Laboratory data

PbWO4 (tetragonal) | measured | refractive index 2.16
Na3AlF6 (film, cryolite) | measured | refractive index 1.33
NaH2AsO4(H2O)1 (at 589 nm, least principal value, 298 K) | measured | refractive index 1.5382
MgAl22O34 (P63/mmc, at 589 nm, β-alumina, along c) | measured | refractive index 1.629
Na2CoCl4 (at 589 nm, least principal value) | measured | refractive index 1.55
CuBr (at 535 nm, cubic (-43m)) | measured | refractive index 2.16
MnTiO3 (at 589 nm, trigonal, along c) | measured | refractive index 2.2
MnCl2(H2O)2 (at 589 nm, middle principal value, 293 K) | measured | refractive index 1.611
CsTiOAsO4 (at 1320 nm, middle principal value, 298 K) | measured | refractive index 1.859
NH4H2AsO4 (at 300 nm, tetragonal, along c) | measured | refractive index 1.5754
Ca(UO2)2V2O8(H2O)4 (at 589 nm, tyuyamunite, middle principal value) | measured | refractive index 1.93
LiClO4(H2O)3 (at 589 nm, in the basal plane) | measured | refractive index 1.483